Researchers measured Zr (extrapolated to 0 K, 0 K) and found that its bulk modulus is 97 GPa.

When RbCl (Fm-3m, NaCl structure, adiabatic, 298 K) is measured, the bulk modulus is 15.6 GPa.

Researchers measured Ir (Fm-3m, fcc, with pressure derivative 3.1, 300 K) and found that its bulk modulus is 383 GPa.

Researchers measured SiC (polycrystal, cubic, polycrystal average from single-crystal data, 293 K) and found that its bulk modulus is 210 GPa.

When Al (925 K) is measured, the bulk modulus is 62.2 GPa.

When CeO2 (Fm-3m, fluorite, pressure derivative 4) is measured, the bulk modulus is 230 GPa.

When Ag0.9866Cd0.0134 (298 K) is measured, the bulk modulus is 102.6 GPa.

When (Mg0.22Fe0.78)3Al2Si3O12 (Ia-3d, garnet, adiabatic, 298 K) is measured, the bulk modulus is 177 GPa.

When Hf (measurement temperature between 1 and 300 K) is measured, the bulk modulus is 109 GPa.

When Al2O3 (R-3c, corundum, isothermal) is measured, the bulk modulus is 257 GPa.

When FeO (wüstite, 298 K) is measured, the bulk modulus is 154 GPa.

Researchers measured LiI (Fm-3m, rock salt, isothermal, converted from adiabatic, 295 K) and found that its bulk modulus is 17.08 GPa.

When Fe2SiO4 (Fd-3m, γ, spinel, adiabatic) is measured, the bulk modulus is 193 GPa.

When TiZrInC is measured, the bulk modulus is 131 GPa.

When KCl (sylvite, isotropic polycrystal average) is measured, the bulk modulus is 17.4 GPa.

When Fe3Al2Si3O12 (Ia-3d, powder, almandine, isothermal) is measured, the bulk modulus is 190 GPa.

Researchers measured KBr (Fm-3m, rocksalt, isothermal, from compiled elastic constants, 298 K) and found that its bulk modulus is 14.64 GPa.

Researchers measured Cr (Im-3m, bcc, 298 K) and found that its bulk modulus is 162 GPa.

When Pd (300 K) is measured, the bulk modulus is 180.8 GPa.

Researchers measured Nb (from measured single-crystal elastic constants, 143 K) and found that its bulk modulus is 162.1 GPa.

When Pd81Si19 (amorphous) is measured, the bulk modulus is 182.6 GPa.

Researchers measured Mg0.8795Li0.1205 (hexagonal, derived from measured stiffnesses, Voigt and Reuss averages equal, 298 K) and found that its bulk modulus is 33.9 GPa.

When NbO2F is measured, the bulk modulus is 24.8 GPa.

When RbCl (Fm-3m, rocksalt, isothermal, from compiled compressibilities, 298 K) is measured, the bulk modulus is 15.6 GPa.

Researchers measured NaF and found that its bulk modulus is 48 GPa.

Researchers measured Cr0.95V0.05 (Im-3m, bcc, adiabatic, 293 K) and found that its bulk modulus is 200 GPa.

Researchers measured SrCO3 (Pnma, strontianite (aragonite type), adiabatic, aggregate from single-crystal stiffnesses, 298 K) and found that its bulk modulus is 59 GPa.

Researchers measured C (Fd-3m, diamond) and found that its bulk modulus is 433 GPa.

When KCl (cubic, 240 K) is measured, the bulk modulus is 18.2 GPa.

When Ti2SC is measured, the bulk modulus is 191 GPa.

Researchers measured Rb3C60 (cubic, 295 K) and found that its bulk modulus is 17.4 GPa.

Researchers measured Fe (measurement temperature between 1 and 300 K) and found that its bulk modulus is 168.3 GPa.